{"formula": "LuB4 (tetragonal)", "source": "experimental", "density [g/cm³]": 7.37}
{"formula": "KAl3Si3O10(OH)2 (muscovite, mineral specific gravity)", "source": "experimental", "density [g/cm³]": 2.8}
{"formula": "MnSe (Fm-3m, NaCl type)", "source": "experimental", "density [g/cm³]": 5.59}
{"formula": "Co (hexagonal)", "source": "experimental", "density [g/cm³]": 8.83}
{"formula": "Sb2O3 (powder, pigment, specific gravity)", "source": "experimental", "density [g/cm³]": 5.75}
{"formula": "Y (Im-3m, β, bcc, 1573 K)", "source": "experimental", "density [g/cm³]": 4.25}
{"formula": "B4NH (amorphous, film, LPCVD film, approximate composition)", "source": "experimental", "density [g/cm³]": 1.74}
{"formula": "TaC0.91 (Fm-3m, NaCl type)", "source": "experimental", "density [g/cm³]": 14.3}